Q: What Néel temperature has been measured for CuFeO2 (R-3m, 3R delafossite, upper transition, to partially disordered amplitude-modulated state)?
A: 14 K.

Task: give the experimental result for La2CuO4 (Cmce, orthorhombic Bmab, approximate).
Answer: Néel temperature 310 K